Measured properties

compound	Young's modulus (experimental) [GPa]
Al2O3 (1573 K)	320
Al (polycrystal, 99.996% Al, annealed)	69
Pb (representative value)	15
Mg2Al4Si5O18 (ceramic, cordierite, 298 K)	138